Reported measurements

According to lab measurements, Mg2SiO4 (Fd-3m, spinel (ringwoodite), to MgO + MgSiO3 perovskite, 1873 K) has a transition pressure of 21 GPa. In the laboratory, Y2O3 (Ia-3, C-type, to A-type hexagonal, on compression) shows a transition pressure of 13 GPa. According to lab measurements, Mg0.91Fe0.09SiO3 (perovskite, to post-perovskite, onset of two-phase region, 2400 K) has a transition pressure of 109 GPa. According to lab measurements, HgTe (F-43m, sphalerite (B3), to B9 (HgS type), 298 K) has a transition pressure of 1.6 GPa. In the laboratory, K (Fm-3m, fcc, to K III (unknown structure), 298 K) shows a transition pressure of 18.8 GPa. According to lab measurements, BI3 (hexagonal molecular crystal, to new high-pressure phase, molecules apparently dissociated, 298 K) has a transition pressure of 6.9 GPa. In the laboratory, LiVO3 (C2/c, C2/c pyroxene, to second chain-structure phase, subtle transition) shows a transition pressure of 2 GPa. In the laboratory, BaSe (to metallic state) shows a transition pressure of 61 GPa. In the laboratory, (ZrO2)0.904(Y2O3)0.096 (cubic, onset under shock (Hugoniot) compression, approximate, to unidentified high-pressure phase) shows a transition pressure of 53 GPa. In the laboratory, HgTe (cinnabar type, to NaCl or NiAs type (coordination 4 to 6)) shows a transition pressure of 8.1 GPa. In the laboratory, Na2CsC60 (powder, cubic, to monoclinic polymer, onset on compression, coexists to 1.05 GPa, 298 K) shows a transition pressure of 0.74 GPa. In the laboratory, LiCd (Fd-3m, NaTl type, to CsCl type, 298 K) shows a transition pressure of 11 GPa. In the laboratory, Cs (δ, to ε) shows a transition pressure of 72 GPa. According to lab measurements, Ge (Fd-3m, diamond cubic, to Ge II, beta-tin structure) has a transition pressure of 10 GPa. According to lab measurements, FeOCl (to incommensurate structure, approximate) has a transition pressure of 15 GPa. According to lab measurements, CoAs3 (Im-3, skutterudite, onset of irreversible isosymmetric self-insertion of pnicogen into voids) has a transition pressure of 50 GPa. In the laboratory, Ce (c (cubic close-packed), to mS4) shows a transition pressure of 5.1 GPa. In the laboratory, ZnTe (F-43m, zincblende, to cinnabar, on pressure increase, 298 K) shows a transition pressure of 9.3 GPa. In the laboratory, SiO2 (quartz, first shock transition threshold) shows a transition pressure of 14.5 GPa. According to lab measurements, CuCrO2 (R-3m, polycrystal, delafossite, rhombohedral, onset, to unidentified phase) has a transition pressure of 24.5 GPa. In the laboratory, NH4NO3 (I, to phase II, 437.7 K) shows a transition pressure of 0.4903 GPa. In the laboratory, Zr (to bcc, 300 K) shows a transition pressure of 35 GPa. According to lab measurements, NH4HSO4 (between phases IV and V, 467 K) has a transition pressure of 0.98067 GPa. According to lab measurements, Bi (R-3m, hR2-As type, to mC4-Bi) has a transition pressure of 2.55 GPa.